Reported measurements

compound	melting point (experimental) [°C]
BiBr3	217.5
Pt (freezing point)	1767.6
MgO (cubic)	2825
PbS (Fm-3m, rock-salt)	1114